Values from experiment

formula	heat capacity (measured) [J/(mol K)]
CaV2O6 (298 K)	170.75
MgSO4(H2O)6 (C2/c, monoclinic, 298 K)	348.1
As2S3 (amorphous)	116
Mn (α, 298 K)	26.32